Measured properties

U3O8 (β, orthorhombic) was studied experimentally, and its unit cell equals a = 7.04 Å, b = 11.4 Å, c = 8.27 Å.
As measured, Si (face-centred cubic) is found to have a unit cell of a = 5.43 Å.
LaSi3N5 (orthorhombic) was studied experimentally, and its unit cell equals a = 7.84 Å, b = 11.24 Å, c = 4.81 Å.
As measured, Bi2Nd0.5Ca2.5Cu2O8 (ceramic, 2212, sintered in O2, oxygen content not determined) is found to have a unit cell of a = 5.4 Å, b = 5.4 Å, c = 29.87 Å.
Cs2Mn2(CrO4)3 (P213, langbeinite type) was studied experimentally, and its unit cell equals a = 10.67 Å.
As measured, Nd (Im-3m, β, bcc, high-temperature phase, 868 C to melting point) is found to have a unit cell of a = 4.13 Å.
As measured, Pr (Im-3m, bcc, high-temperature form, above 795 C) is found to have a unit cell of a = 4.12 Å.
KNO3 (niter (aragonite type), 299 K) was studied experimentally, and its unit cell equals a = 6.43 Å, b = 9.16 Å, c = 5.41 Å.
As measured, LaSi2 (α-GdSi2 type) is found to have a unit cell of a = 4.27 Å, b = 4.18 Å, c = 14.02 Å.
BCo2 (I4/mcm, C16) was studied experimentally, and its unit cell equals a = 5.01 Å, c = 4.22 Å.
As measured, SmBa2Cu4O8 (124) is found to have a unit cell of a = 3.87 Å, b = 3.89 Å, c = 27.31 Å.
As measured, Pt(NH3)4(TcO4)2 is found to have a unit cell of a = 5.18 Å, b = 7.72 Å, c = 7.93 Å.
As measured, H3NBH3 (orthorhombic (low-temperature), 200 K) is found to have a unit cell of b = 4.89 Å.
Mg2Ge was studied experimentally, and its unit cell equals a = 6.38 Å.
As measured, Na0.33Mg0.33Al1.67Si4O10(OH)2(H2O)4 (montmorillonite) is found to have a unit cell of a = 5.17 Å, b = 8.94 Å, c = 15.2 Å.
TaFeTe4 (α, before annealing) was studied experimentally, and its unit cell equals a = 12.38 Å.
As measured, BaTe (cubic, 298 K) is found to have a unit cell of a = 7 Å.
As measured, BC2N (hexagonal) is found to have a unit cell of c = 7 Å.
As measured, CaNi5 (P6/mmm, D2d) is found to have a unit cell of a = 4.95 Å, c = 3.94 Å.
As measured, La1.12Sr0.88CuO3.648 (powder, tetragonal oxygen-deficient K2NiF4 type) is found to have a unit cell of a = 3.77 Å, c = 13.07 Å.
Al2Si2O5(OH)4 (kaolinite, 298 K) was studied experimentally, and its unit cell equals a = 5.16 Å, b = 8.96 Å, c = 7.41 Å.
As measured, Ca3Si6O15(H2O)6 (okenite, triclinic, angles 87.5, 100.1, 110.9 deg) is found to have a unit cell of a = 9.69 Å, b = 7.28 Å, c = 22 Å.
As measured, NH4Br (Pm-3m, α, CsCl type) is found to have a unit cell of a = 4.05 Å.
As measured, FeSiO3 (orthoferrosilite (enstatite type), 298 K) is found to have a unit cell of a = 9.08 Å, b = 18.43 Å, c = 5.24 Å.
NbC (face-centred cubic) was studied experimentally, and its unit cell equals a = 4.46 Å.
As measured, Ni3Pb2S2 (R-3m, shandite) is found to have a unit cell of a = 5.57 Å, c = 13.63 Å.
As measured, Fe0.3NbS2 is found to have a unit cell of a = 3.28 Å, c = 12.08 Å.
As measured, SiO2 (P63/mmc, high tridymite, above 200 C) is found to have a unit cell of a = 5.03 Å, c = 8.22 Å.
Y2Ru3Si5 (P4/mnc, Sc2Fe3Si5 type) was studied experimentally, and its unit cell equals a = 10.68 Å, c = 5.62 Å.
CuAlS2 (I-42d, chalcopyrite) was studied experimentally, and its unit cell equals a = 5.34 Å, c = 10.44 Å.
As measured, (SmS)1.19TaS2 (misfit layer, common to both subcells) is found to have a unit cell of a = 5.65 Å.
As measured, Ag10Ge3S11 (monoclinic) is found to have a unit cell of a = 26.24 Å, b = 6.5 Å, c = 25.08 Å.